Laboratory data

| compound | magnetic order, measured |
|---|---|
| Mn3Ga (tetragonal) | ferrimagnetic |
| HoB2 (P6/mmm, AlB2 type) | ferromagnetic |
| FeO (Fm-3m, rock salt, nominal composition, actually Fe-deficient) | antiferromagnetic |
| Au2Mn | antiferromagnetic |
| Mn5Si3 (orthorhombic, non-collinear below 68 K) | antiferromagnetic |
| Cu2OCl2 (Fddd, melanothallite) | antiferromagnetic |
| Fe2TiO4 | ferrimagnetic |
| UIr | ferromagnetic |
| TlCoSe2 | ferrimagnetic |
| MnS (fcc magnetic lattice) | antiferromagnetic |
| MnCr0.6Al1.4O4 (Fd-3m, spinel) | ferrimagnetic |
| FePd3 (Pm-3m, Cu3Au type, ordered state) | ferromagnetic |
| Er3Fe5O12 (garnet) | ferrimagnetic |
| Tb (below 218 K) | ferromagnetic |
| LaFeO3 (weak ferromagnetism when field-cooled) | antiferromagnetic |
| MnTe (hexagonal layered Mn sublattice) | antiferromagnetic |